Measured properties

compound & method & unit cell \\
\hline
Se (metallic, hexagonal A8, 298 K) & experiment & a = 4.36 Å, c = 4.96 Å \\
NH4HCO3 (orthorhombic) & experiment & a = 7.22 Å, b = 10.67 Å, c = 8.72 Å \\
BaO2(H2O)8 (P4/mcc, tetragonal) & experiment & a = 6.51 Å, c = 11.5 Å \\
Li0.89PbVS3 (monoclinic) & experiment & a = 5.72 Å, b = 5.74 Å, c = 23.9 Å \\
Mn4N (Pm-3m, powder, ε, cubic perovskite type) & experiment & a = 3.87 Å \\
Th2Au (I4/mcm, CuAl2 type) & experiment & a = 7.42 Å, c = 5.95 Å \\
Ti83.9Fe9.4Cr5.6Ni1.1 (Im-3m, polycrystal, β-Ti, bcc, as-cast arc-melted alloy) & experiment & a = 3.21 Å \\
Gd3Sc2Ga3O12 (garnet, 298 K) & experiment & a = 12.57 Å \\
Sr1.273CoO3 (2H-BaNiO3-related composite structure, commensurate supercell approximation, 11 c1 = 7 c2) & experiment & c = 27.9 Å \\
NaIO4 (I41/a, powder, scheelite, 393 K) & experiment & a = 5.36 Å, c = 12.03 Å \\
BeAl6O10 & experiment & a = 9.55 Å, b = 13.76 Å, c = 8.91 Å \\
Ca3Sc2Si3O12 (Ia-3d, garnet, Ce-doped) & experiment & a = 12.25 Å \\
Ba2Zn2Fe12O22 (R-3m, Y-type hexaferrite, hexagonal axes) & experiment & a = 5.88 Å, c = 43.56 Å \\
AmTaO4 (α, YTaO4 type, monoclinic) & experiment & a = 5.49 Å, b = 11.21 Å, c = 5.12 Å \\
Cu0.891In0.109 (α) & experiment & a = 3.72 Å \\
BaThO3 (Pm-3m, cubic perovskite type (E21)) & experiment & a = 4.49 Å \\